According to lab measurements, SiO2 (amorphous, microwave radome material) has a static permittivity of 3.82.
According to lab measurements, BaTeO3 (ceramic, microwave frequency) has a static permittivity of 10.
In the laboratory, Sr0.25Ba0.75Nb2O6 (tungsten bronze, at 15 MHz, along c, 298 K) shows a static permittivity of 120.
In the laboratory, LiF (table mostly at 300 K) shows a static permittivity of 8.9.
According to lab measurements, Dy2TiO5 (film, reactively sputtered gate dielectric) has a static permittivity of 19.3.
In the laboratory, Bi12SiO20 shows a static permittivity of 42.
In the laboratory, LiNbO3 (clamped, in the basal plane) shows a static permittivity of 42.
In the laboratory, Ba2TiSi2O8 (fresnoite, tetragonal, constant stress, along c) shows a static permittivity of 11.
According to lab measurements, BaF2 has a static permittivity of 7.32.
According to lab measurements, Ge (at 1 kHz, 293 K) has a static permittivity of 16.3.
According to lab measurements, CdSe (P63mc, wurtzite, along c) has a static permittivity of 10.65.
According to lab measurements, Si (undoped, at 60-90 GHz, 20-30 °C, 298 K) has a static permittivity of 11.75.